[experimental] Al (wire, 298 K): density = 2.7 g/cm³
[experimental] KAu(NO3)4 (P21/c, X-ray density): density = 3.1 g/cm³
[experimental] KBr (crystal at melting point, 1003 K): density = 2.5 g/cm³
[experimental] CaMgSi2O6 (C2/c, diopside, given as specific gravity): density = 3.3 g/cm³